Sb (initial density of shock-wave samples) | measured | density 6.695 g/cm³
SiO2 (quartz, typical rounded value) | measured | density 2.6 g/cm³
NH4I (Fm-3m, rock-salt) | measured | density 2.5 g/cm³
Nd (β, high-temperature allotrope, not at 20 C) | measured | density 6.8 g/cm³
AlO(OH) (Pnma, diaspore) | measured | density 3.44 g/cm³
K2SO4 (small crystals, 303 K) | measured | density 2.6574 g/cm³
CaSnSi3O9(H2O)2 (stokesite) | measured | density 3.21 g/cm³
CaMgSi2O6 (C2/c, diopside, specific gravity) | measured | density 3.2 g/cm³
Ca3Al2(SiO4)3 (grossularite garnet, given as specific gravity) | measured | density 3.61 g/cm³
TlCdCl3 | measured | density 5.31 g/cm³
XeF4 (solid, 298 K) | measured | density 4.04 g/cm³
MgSe (Fm-3m, halite type) | measured | density 4.27 g/cm³
BaSO4 (Pnma, barite, calculated from unit cell) | measured | density 4.48 g/cm³
Rb (printed as specific gravity) | measured | density 1.532 g/cm³
ZrC (Fm-3m, NaCl type) | measured | density 6.36 g/cm³
KAlSi3O8 (microcline) | measured | density 2.569 g/cm³
Al2Si4O10(OH)2 (pyrophyllite, 298 K) | measured | density 2.845 g/cm³
BaBe2Si2O7 (Pna21, barylite, calculated from X-ray cell) | measured | density 3.99 g/cm³
NaF (Fm-3m, NaCl type) | measured | density 2.79 g/cm³
Pt5Se4 (P21/c, luberoite, measured specific gravity, synthetic) | measured | density 12.79 g/cm³
Cu (polycrystal, 99.90% pure, annealed wire) | measured | density 8.89 g/cm³
Cr3B4 (Immm, D7b, orthorhombic, calculated from the unit cell) | measured | density 5.8 g/cm³
B (at STP) | measured | density 2.34 g/cm³
TiNiSn (F-43m, powder, AgAsMg type) | measured | density 7.14 g/cm³